Rb2Sn2S8 has a 2.16 eV gap.

How wide is the gap in RbI? It's 6.1 eV.

Rb2Cr3As3 is a metallic conductor, and has no gap.

RbNdTa2O7 is a wide-gap material with a gap of 4.54 eV.

Rb4CuSb2Cl12 is a semiconductor with a gap of 0.9 eV.

The valence and conduction bands of K3Rb3Zn4Sn3Se13 are separated by 2.6 eV.